{"formula": "MgZn2", "source": "measured", "heat of fusion [kcal/mol]": 10.2}
{"formula": "GeH4 (C, I)", "source": "measured", "heat of fusion [kcal/mol]": 0.2}
{"formula": "Zn (P63/mmc, hcp)", "source": "measured", "heat of fusion [kcal/mol]": 1.73}
{"formula": "CdSb", "source": "measured", "heat of fusion [kcal/mol]": 7.7}
{"formula": "GaCl3", "source": "measured", "heat of fusion [kcal/mol]": 2.55}
{"formula": "SO3 (form melting at 17 C)", "source": "measured", "heat of fusion [kcal/mol]": 2.27}
{"formula": "ZrCl4", "source": "measured", "heat of fusion [kcal/mol]": 9}
{"formula": "IrF6", "source": "measured", "heat of fusion [kcal/mol]": 1.19}
{"formula": "BaCl2 (beta)", "source": "measured", "heat of fusion [kcal/mol]": 3.9}
{"formula": "LiCl", "source": "measured", "heat of fusion [kcal/mol]": 4.74}